{"formula": "GaN (P63mc, film, wurtzite, low temperature, unstrained C-plane film, reflectance)", "source": "measured", "band gap [eV]": 3.5}
{"formula": "CuInSe2 (film, 1.8e+16 carriers per cm³, electrodeposited, Se-annealed, Cu-poor with Cu/In = 0.79)", "source": "measured", "band gap [eV]": 0.99}
{"formula": "SiC (6H, 500 K)", "source": "measured", "band gap [eV]": 2.79}
{"formula": "Si (undoped)", "source": "measured", "band gap [eV]": 1.14}